Reported measurements

## SnO (O 1s, for O)
Experimental results
core-level binding energy: 530.1 eV

## K3Al(OH)6Mo6O18(H2O)7 (3d5/2, relative to C 1s = 285 eV, sample preheated to 100 C in spectrometer, may be partly dehydrated, for Mo)
Experimental results
core-level binding energy: 232.9 eV

## CoO (film, 1s, ultrathin interface layer, C 1s at 284.6 eV, for O)
Experimental results
core-level binding energy: 529.5 eV

## Rb (Im-3m, (110) face, bcc, 4p, bulk component, for Rb)
Experimental results
core-level binding energy: 14.94 eV

## RbCl (2p3/2, for Cl)
Experimental results
core-level binding energy: 199.1 eV

## K2Ru(NO)Cl5 (3p, charging-corrected, relative to vacuum, for K)
Experimental results
core-level binding energy: 19.9 eV

## Si (2p3/2, for Si)
Experimental results
core-level binding energy: 99.2 eV

## Ce (5s1/2, for Ce)
Experimental results
core-level binding energy: 38 eV

## ZrO2 (film, 1s, surface oxide on Zr-C coating with 79 at.% C, for O, 298 K)
Experimental results
core-level binding energy: 530.3 eV

## W2C (film, for W)
Experimental results
core-level binding energy: 31.36 eV

## ReO2 (film, 4f5/2, fitted component at annealed Cu(Re)/SiO2 interface, for Re)
Experimental results
core-level binding energy: 44.5 eV

## Cu2O (film, 2p3/2, surface layer on Cu, for Cu)
Experimental results
core-level binding energy: 932.7 eV

## ZrO2 (cubic, 3d5/2, for Zr)
Experimental results
core-level binding energy: 182 eV

## KPF6 (powder, 2p3/2, relative to vacuum, charging-corrected with C 1s = 290.0 eV, for K)
Experimental results
core-level binding energy: 299.2 eV

## Si (2s, for Si)
Experimental results
core-level binding energy: 149.7 eV

## Fe (2p3/2, for Fe)
Experimental results
core-level binding energy: 707.55 eV

## K2SeO4 (3p3/2, for Se)
Experimental results
core-level binding energy: 165.9 eV